{"formula": "MnO (O 1s, for O)", "source": "lab-measured", "core-level binding energy [eV]": 529.2}
{"formula": "NiAl2O4 (powder, spinel, O 1s, C 1s reference at 284.6 eV, for O)", "source": "lab-measured", "core-level binding energy [eV]": 531.3}
{"formula": "CoF3 (2p3/2, for Co)", "source": "lab-measured", "core-level binding energy [eV]": 783.2}
{"formula": "In (film, 3d5/2, for In)", "source": "lab-measured", "core-level binding energy [eV]": 444.1}